Reported measurements

Co2B (I4/mcm, CuAl2 type, for B-B) | measured | bond length 2.11 Å
La2NiO4 (I4/mmm, K2NiF4 type, shortest La-O bond, for La-O) | measured | bond length 2.32 Å
CdS (for Cd-S) | measured | bond length 2.522 Å
LiI (Fm-3m, NaCl structure, half the experimental lattice constant, for Li-I) | measured | bond length 3.01 Å